Experimental results

composition & method & microindentation hardness [GPa] \\
\hline
HfC (ceramic) & experiment & 29.1 \\
CrSi2 & experiment & 11.3 \\
Si3N4 (ceramic, unreinforced matrix) & experiment & 14.5 \\
NdB4 (298 K) & experiment & 19.1 \\
Si (surface chemically etched in HNO3-HF at low etching rate) & experiment & 11 \\
InAs & experiment & 3.3 \\
TiN (Fm-3m, NaCl type) & experiment & 21 \\
CdSnAs2 & experiment & 3.875 \\
ZnTe (F-43m, sphalerite) & experiment & 0.9 \\
WC (1503 K) & experiment & 0.9 \\
CuBr (F-43m, sphalerite, 10 g load) & experiment & 0.212 \\
CdSiAs2 (I-42d, chalcopyrite) & experiment & 6.85 \\
WC & experiment & 25 \\
Hf0.2Zr0.2Ta0.2Nb0.2Ti0.2C (ceramic, load 9.8 N) & experiment & 17.1 \\
Cr2O3 (load 1.96 N) & experiment & 27.3 \\
TiC (Fm-3m, NaCl type) & experiment & 32 \\
Y3Al5O12 (ceramic, 1.1% Nd-doped, transparent ceramic) & experiment & 15.5 \\
VSi2 & experiment & 10.9 \\
FeSi2 (0.5 N load) & experiment & 10.74 \\
Mo5SiB2 (T2, tetragonal D8) & experiment & 18.5 \\
SiC (β, Berkovich indenter, 2 N load) & experiment & 36.84 \\
C (diamond) & experiment & 115 \\
SiO2 (trigonal) & experiment & 12 \\
InP & experiment & 4.1 \\